Measured properties

In the laboratory, FeOOH (feroxyhite (δ'), approximate) shows a Curie temperature of 440 K.

In the laboratory, Ni55.2Mn18.6Ga26.2 shows a Curie temperature of 317 K.

According to lab measurements, Er (P63/mmc, hcp, onset of conical ferromagnetic phase) has a Curie temperature of 18 K.

In the laboratory, NdCo9Si2 (I41/amd, BaCd11-derived tetragonal) shows a Curie temperature of 454 K.

In the laboratory, Lu2Fe17 (P63/mmc, hexagonal, ferromagnetic to incommensurate helimagnetic transition) shows a Curie temperature of 150 K.

In the laboratory, MnP (orthorhombic, becomes helical below 47 K) shows a Curie temperature of 291 K.

According to lab measurements, La0.7Ca0.2Pb0.1MnO3 has a Curie temperature of 327 K.

According to lab measurements, Tb3Co11B4 (P6/mmm) has a Curie temperature of 431 K.

According to lab measurements, PrTiFe9Co2 (I4/mmm, polycrystal, ThMn12 type) has a Curie temperature of 740 K.

In the laboratory, CrO2 (film, CVD film on Al2O3(0001)) shows a Curie temperature of 385 K.

In the laboratory, MgFe2O4 (Fd-3m, polycrystal, spinel, quenched from 1200 C) shows a Curie temperature of 620 K.

According to lab measurements, Pb3Fe2WO9 (perovskite, ferrimagnetic, B-site locally 1:1 ordered) has a Curie temperature of 383 K.

According to lab measurements, Dy0.7Er0.3Al2 (Fd-3m, cubic Laves (MgCu2 type)) has a Curie temperature of 45.5 K.

According to lab measurements, EuFe4Sb12 (Im-3, polycrystal, filled skutterudite, Eu occupancy not determined) has a Curie temperature of 82 K.

In the laboratory, MnP (orthorhombic) shows a Curie temperature of 291 K.

According to lab measurements, Ba2FeReO6 (Fm-3m, polycrystal, cubic double perovskite, ferrimagnetic, from magnetisation at 10 Oe) has a Curie temperature of 315 K.

In the laboratory, Fe3Pt (Pm-3m, ordered Cu3Au type) shows a Curie temperature of 430 K.

According to lab measurements, SmFe10Si2 (I4/mmm, ThMn12 type) has a Curie temperature of 606 K.

In the laboratory, CoFe2O4 shows a Curie temperature of 793 K.

In the laboratory, NdBaCo2O6 (ordered perovskite) shows a Curie temperature of 200 K.

In the laboratory, BaNi2Fe16O27 (P63/mmc, W-type hexaferrite) shows a Curie temperature of 793 K.

In the laboratory, Eu8Ga16Ge30 (I-43m, type-VIII clathrate) shows a Curie temperature of 10.5 K.

According to lab measurements, Yb0.89Fe4Sb12 (Im-3, polycrystal, filled skutterudite, approximate onset of weak ferromagnetism) has a Curie temperature of 13 K.

According to lab measurements, HoAl2 has a Curie temperature of 26.8 K.

According to lab measurements, Y2Ni7 has a Curie temperature of 58 K.

According to lab measurements, Cr3As2 (ferrimagnetic to paramagnetic) has a Curie temperature of 213 K.

In the laboratory, La0.8Ba0.1Ca0.1MnO3 shows a Curie temperature of 282 K.

In the laboratory, Gd4Sb1.5Bi1.5 shows a Curie temperature of 290 K.

According to lab measurements, Mn2TiO4 (P4322, α, tetragonal distorted spinel) has a Curie temperature of 69 K.

According to lab measurements, Ga0.975Mn0.025As (film, approximate, low-temperature MBE grown) has a Curie temperature of 40 K.

According to lab measurements, Dy (first-order transition from helical antiferromagnet) has a Curie temperature of 90 K.

According to lab measurements, MnPt3 (ordered alloy) has a Curie temperature of 350 K.